Values from experiment

Mn3Zn0.96N (polycrystal, antiperovskite, antiferromagnetic M_PTE phase, cubic subcell, 80 K) was studied experimentally, and its unit cell equals a = 3.886 Å.
Ta2H (β, pseudo-cubic cell, gamma 90.5 deg) was studied experimentally, and its unit cell equals a = 3.359 Å, c = 3.398 Å.
BiI3 (R-3, BiI3 type) was studied experimentally, and its unit cell equals c = 20.718 Å.
As measured, AlBr3 (AlBr3 type, monoclinic) is found to have a unit cell of a = 7.48 Å.
As measured, Ca3SiO5 (rhombohedral R, hexagonal axes, 1373 K) is found to have a unit cell of a = 7.15 Å, c = 25.56 Å.
MgNi2 (P63/mmc, C36) was studied experimentally, and its unit cell equals a = 4.812 Å.
V (Im-3m, bcc, iodide-process metal) was studied experimentally, and its unit cell equals a = 3.026 Å.
N2O5 (solid, 213 K) was studied experimentally, and its unit cell equals a = 5.41 Å, c = 6.57 Å.
As measured, La2S3 (α (orthorhombic)) is found to have a unit cell of a = 7.584 Å, c = 4.144 Å.
Ti2SnC (P63/mmc, Cr2AlC type) was studied experimentally, and its unit cell equals c = 13.63 Å.
CdTm (Pm-3m, CsCl type, 298 K) was studied experimentally, and its unit cell equals a = 3.663 Å.
Nb0.96Cr0.04 was studied experimentally, and its unit cell equals a = 3.272 Å.
As measured, PbAl3(AsO4)(SO4)(OH)6 (hidalgoite, rhombohedral) is found to have a unit cell of a = 7.04 Å.
Np (γ, bcc, 873 K) was studied experimentally, and its unit cell equals a = 3.518 Å.
Tm2O3 (cubic) was studied experimentally, and its unit cell equals a = 10.52 Å.
Ca0.5Mg0.5Al2Si2O8 (hollandite type, I2/m setting) was studied experimentally, and its unit cell equals a = 9.384 Å, c = 9.258 Å.
As measured, GaMg2 (GaMg2 type) is found to have a unit cell of a = 7.794 Å, c = 6.893 Å.
AmFe2 (Fd-3m, C15 Laves (MgCu2 type)) was studied experimentally, and its unit cell equals a = 7.3 Å.
La0.95Al0.05FeO3 (powder, orthorhombic perovskite) was studied experimentally, and its unit cell equals a = 5.564 Å, b = 7.855 Å, c = 5.561 Å.
V2PC (211 MAX phase) was studied experimentally, and its unit cell equals a = 3.077 Å, c = 10.91 Å.
Ca6Al2N6 (monoclinic) was studied experimentally, and its unit cell equals a = 6.937 Å, b = 6.149 Å, c = 9.871 Å.
As measured, Rh2As (Fm-3m, α, anti-CaF2 type (C1)) is found to have a unit cell of a = 5.678 Å.
Mg7Fe4O13(H2O)10 (muskoxite, pseudo-hexagonal cell) was studied experimentally, and its unit cell equals a = 3.07 Å, c = 4.6 Å.
Mo2C (β, hexagonal) was studied experimentally, and its unit cell equals a = 3.002 Å.